Experimental results

As measured, Si2F6 is found to have a melting point of -19 °C.

ReF6 was studied experimentally, and its melting point equals 19 °C.

Cr2Sn2Se7 (cubic, congruent) was studied experimentally, and its melting point equals 760 °C.

NaF (Fm-3m, NaCl structure) was studied experimentally, and its melting point equals 980 °C.

CrO3 (slight decomposition on melting) was studied experimentally, and its melting point equals 196 °C.

Nd was studied experimentally, and its melting point equals 1020 °C.

As measured, As2O3 (α) is found to have a melting point of 314 °C.

Cu (polycrystal, annealed, oxygen-free high-conductivity copper) was studied experimentally, and its melting point equals 1080 °C.

As measured, V3B2 is found to have a melting point of 2070 °C.

Rb2ZnSi3S8 (triclinic) was studied experimentally, and its melting point equals 631 °C.

As measured, Ta2C is found to have a melting point of 3330 °C.

As measured, Au0.831Ag0.169 is found to have a melting point of 1060 °C.